Reported measurements

As measured, InGaBr4 (monoclinic) is found to have a unit cell of a = 13.006 Å, b = 7.356 Å, c = 9.061 Å.
As measured, Hf5GaSb3 (hexagonal) is found to have a unit cell of a = 8.475 Å, c = 5.719 Å.
As measured, PrBa2(Cu0.99Fe0.01)3O6.9 (tetragonal) is found to have a unit cell of a = 3.9 Å, c = 11.66 Å.
As measured, ZnSe (F-43m, zincblende) is found to have a unit cell of a = 5.672 Å.
As measured, Se2S6 (gamma-sulfur type, monoclinic, approximate composition, prepared from S:Se = 6:2) is found to have a unit cell of a = 8.58 Å, b = 13.332 Å, c = 9.383 Å.
As measured, Hf(BH4)4 (P-43m, cubic) is found to have a unit cell of a = 5.827 Å.
Rh2O3 (II, orthorhombic Pbna, 298 K) was studied experimentally, and its unit cell equals c = 7.243 Å.
As measured, CsMnF3 (P63/mmc, 6H) is found to have a unit cell of a = 6.21 Å, c = 15.07 Å.
Fe3O4 (low-temperature monoclinic, below Verwey transition) was studied experimentally, and its unit cell equals a = 11.888 Å, b = 11.847 Å, c = 16.773 Å.
Ba1.03Ce0.8Ho0.2O3 (ceramic, orthorhombic perovskite, oxygen content 3-α) was studied experimentally, and its unit cell equals a = 8.763 Å, b = 6.197 Å, c = 6.201 Å.
MgCO3 was studied experimentally, and its unit cell equals a = 4.632 Å, c = 14.991 Å.
As measured, Mn2TiO4 (Fd-3m, cubic spinel, quenched from 1100-1200 C) is found to have a unit cell of a = 8.68 Å.
ClF5 (S I plastic cubic) was studied experimentally, and its unit cell equals a = 5.7 Å.
As measured, Bi0.49La0.01Na0.5TiO3 (ceramic, perovskite, rhombohedral, pseudocubic cell, 298 K) is found to have a unit cell of a = 3.931 Å.
CaZrSi3O9(H2O)2 (calcium catapleiite) was studied experimentally, and its unit cell equals a = 7.32 Å, c = 10.15 Å.
As measured, Se (gray (γ), hexagonal) is found to have a unit cell of a = 4.363 Å, c = 4.959 Å.